Values from experiment

composition, source, thermal conductivity [W/(m K)]
MgF2 (in the basal plane), measured, 21
Pt (373 K), measured, 71.5
"SiC (ceramic, hot-pressed, 773 K)", measured, 80
Pb, measured, 34.2
"SnSe (Pnma, undoped, along c, 298 K)", measured, 1.7
Cu (1200 K), measured, 339
"Ba8Ga16Sn30 (Pm-3n, type I clathrate, 300 K)", measured, 0.4
"Tl2GeTe5 (tetragonal, 298 K)", measured, 0.5
"BN (polycrystal, CVD ceramic, along a, 298 K)", measured, 63
"Ca3Al2Si3O12 (grossularite, 298 K)", measured, 5.47
Ti (373 K), measured, 20.8
Si (1500 K), measured, 23